Reported measurements

- Cu2BaSnSe4: band gap (experimental) 1.8 eV